formula, source, temperature slope of the gap [meV/K]
"Ag8GeS6 (α'', photoconductivity)", lab-measured, -0.66
"SbSI (ferroelectric, below the Curie temperature, absorption)", lab-measured, -2.2
"CdS (P63mc, wurtzite, 77 to 300 K)", lab-measured, -0.42
"PtSb2 (Te-doped, resistivity and Hall effect)", lab-measured, -0.15